Experimental results

[measured] ScIr3B2 (ErIr3B2 type): unit cell = a = 5.344 Å, b = 9.307 Å, c = 3.062 Å
[measured] Tl2LiFeF6 (Fm-3m, cubic elpasolite, high-pressure form): unit cell = a = 8.329 Å
[measured] CaU2Si6O19(H2O)5 (haiweeite): unit cell = b = 7.05 Å
[measured] NaTl (Fd-3m, NaTl type): unit cell = a = 7.482 Å
[measured] Nb6Sn5 (β-Ti6Sn5 type, orthorhombic): unit cell = b = 9.199 Å
[measured] ZnGeP2: unit cell = a = 5.466 Å
[measured] Ca(Fe0.5Nb0.5)O3 (monoclinic): unit cell = a = 3.89 Å, b = 3.88 Å, c = 3.89 Å
[measured] Mg3Si2O5(OH)4 (lizardite): unit cell = a = 5.31 Å, b = 9.2 Å, c = 7.31 Å
[measured] Na3NbO4 (monoclinic): unit cell = c = 5.733 Å
[measured] GeSe0.6Te0.4 (hexagonal, 679 K): unit cell = a = 3.878 Å, c = 15.91 Å
[measured] Y2O2S (hexagonal): unit cell = a = 3.788 Å, c = 6.591 Å
[measured] NaBF4 (ferruccite): unit cell = a = 6.82 Å, b = 6.25 Å, c = 6.77 Å
[measured] U (P42/mnm, beta, tetragonal, 973 K): unit cell = a = 10.75 Å, c = 5.65 Å
[measured] PbTiO3 (film, tetragonal perovskite, sol-gel film on Pt-coated Si): unit cell = a = 3.92 Å, c = 4.07 Å
[measured] K0.71Na0.28Al0.99Si3.01O8 (I4/m, polycrystal, hollandite (liebermannite), recovered from high pressure, in multiphase aggregate): unit cell = a = 9.321 Å, c = 2.719 Å
[measured] YH3 (hexagonal, metal-sublattice pseudo-cell, H/M 2.9-3.0): unit cell = a = 3.674 Å
[measured] Ba2TaS5 (P63/mmc, powder): unit cell = a = 6.926 Å, c = 49.43 Å
[measured] RbFeF4 (tetragonal): unit cell = a = 7.633 Å, c = 6.273 Å
[measured] CaCO3 (aragonite): unit cell = a = 4.959 Å, b = 7.964 Å, c = 5.737 Å
[measured] Os0.34W0.66 (P42/mnm, D8_b): unit cell = a = 9.63 Å, c = 4.98 Å
[measured] Cu3N (cubic): unit cell = a = 3.807 Å
[measured] Ce3Cl(SiS4)2 (monoclinic): unit cell = a = 15.619 Å
[measured] Ba2LiTcO6 (cubic ordered perovskite): unit cell = a = 8.092 Å
[measured] Hf (P63/mmc, α, hcp): unit cell = a = 3.195 Å, c = 5.051 Å